{"formula": "Mn0.56V0.42O (Fm-3m, NaCl type)", "source": "lab-measured", "Debye temperature [K]": 326}